Experimental results

Task: give the experimental result for SiC (whisker, nominal value).
Answer: Young's modulus 483 GPa

Q: What Young's modulus has been measured for InAs (along [100])?
A: 51.4 GPa.

Task: give the experimental result for Bi (polycrystal, 298 K).
Answer: Young's modulus 32.5 GPa

Task: give the experimental result for MnPS3 (few-layer exfoliated flake, about 6.5 nm thick; value is thickness-dependent, in the basal plane).
Answer: Young's modulus 40 GPa